Reported measurements

Experiment gives Bi2Se3 (R-3m, 300 K) a unit cell of c = 28.546 Å.
Experiments find that V3Ir (Pm-3n, Cr3Si type) has a unit cell of a = 4.785 Å.
Experiments find that Mn0.612N0.388 (η, f.c. tetragonal, 38.8 at.% N, face-centred tetragonal cell) has a unit cell of a = 4.215 Å, c = 4.137 Å.
Experiment gives Li2FeSiO4 (monoclinic, annealed at 800 C) a unit cell of a = 8.23 Å, b = 5.02 Å, c = 8.23 Å.
Experiments find that TiTe2 (P-3m1, CdI2 type) has a unit cell of a = 3.766 Å.
Experiment gives Al2SiO4F2 (topaz) a unit cell of a = 4.65 Å, b = 8.8 Å, c = 8.394 Å.
Experiments find that Ca2Mg0.4Al1.2Si1.4O7 (P-421m, powder, melilite) has a unit cell of a = 7.732 Å, c = 5.049 Å.
Experiment gives YVSe2O8 (orthorhombic, space group Amb2 setting) a unit cell of a = 10.404 Å, b = 7.59 Å, c = 7.834 Å.